| formula | piezoelectric coefficient d36 [pC/N], lab-measured |
|---|---|
| NH4H2PO4 (tetragonal, 293 K) | -46 |